Measured properties

According to lab measurements, Zr50Cu50 (amorphous, metallic glass) has a Vickers hardness of 580 kgf/mm². In the laboratory, V (annealed, approximate guide value) shows a Vickers hardness of 140 kgf/mm². According to lab measurements, Fe0.9582Rh0.0418 (300 K) has a Vickers hardness of 123 kgf/mm². According to lab measurements, Fe3C (cementite) has a Vickers hardness of 800 kgf/mm². In the laboratory, Gd (approximate) shows a Vickers hardness of 55 kgf/mm². According to lab measurements, Ir (293 K) has a Vickers hardness of 200 kgf/mm². According to lab measurements, Mg (polycrystal, microhardness, 99.9% purity, hot extruded) has a Vickers hardness of 40 kgf/mm². In the laboratory, Rh (film, electroplated, as deposited hard coating) shows a Vickers hardness of 800 kgf/mm². According to lab measurements, Zr0.92Er0.08O1.96 (polycrystal, tetragonal, arc-melted, 50 g load, nominal composition) has a Vickers hardness of 1800 kgf/mm². According to lab measurements, Nb0.965H0.035 (H dissolved in Nb, 298 K) has a Vickers hardness of 88 kgf/mm². In the laboratory, Mo (polycrystal, rolled and annealed sintered plate, slightly porous, density 10.10 g/cm3) shows a Vickers hardness of 188.32 kgf/mm². According to lab measurements, TiN (film, highest value, cylindrical magnetron sputtered) has a Vickers hardness of 2780 kgf/mm².